Experimental results

- V (3s, for V): core-level binding energy (experimental) 64 eV
- Nb2O5 (O 1s, oxide component, clean surface, referenced to C 1s at 285.0 eV, for O, 298 K): core-level binding energy (experimental) 530.6 eV